Reported measurements

Pb0.85Ca0.15ZrO3 (ceramic, orthorhombic perovskite, approximate value) by measurement -> static permittivity 79